compound, source, formation enthalpy [kJ/mol]
HfCl4, measured, -991
"Fe2O3 (hematite, 298 K)", measured, -824.6
"Al(NH4)(SO4)2(H2O)12 (cubic, 298.15 K)", measured, -5944
"C (Fd-3m, diamond, relative to graphite, 298 K)", measured, 1.8962
UOBr3 (298.15 K), measured, -954
TaB2, measured, -197
LiUO3 (298.15 K), measured, -1522.3
Cs2F2(H2O)3 (298 K), measured, -2028
Fe3O4 (298 K), measured, -1108.8
Mn(NO3)2 (orthorhombic), measured, -576.3
"Ca2MgSi2O7 (P-421m, akermanite, 298 K)", measured, -3864.8
EuCl3 (hexagonal), measured, -916
"Na3Sb (P63/mmc, DO18, 298 K)", measured, -219.5
Te2Br (298 K), measured, -48.2
TiO2, measured, -943
"NaAlSiO4 (nepheline, 298 K)", measured, -2090.4
NbC (298 K), measured, -140.4
"CaH2 (orthorhombic, 298 K)", measured, -188.7
CoS (298 K), measured, -95.27
"RbF (Fm-3m, B1, 298.15 K)", measured, -557.7
Ag2S (298 K), measured, -33
"Mg2C3 (hexagonal, 298.15 K)", measured, 79.5
WCl6 (298.15 K), measured, -593.7
"CoCO3 (R-3c, G0_1, 298 K)", measured, -722.8
"Be2SiO4 (trigonal, 298 K)", measured, -2146
Na2SeO4, measured, -1093.4
"Sn (gray, relative to white Sn)", measured, -2
"MoCl3 (α, 298.15 K)", measured, -403.3
"HgO (yellow, 298 K)", measured, -90.46
Na2CO3 (298 K), measured, -1131
"Na2B8O13 (monoclinic, 298 K)", measured, -5902.8
"HgO (red form, from decomposition of 2HgO, 298 K)", measured, -90.93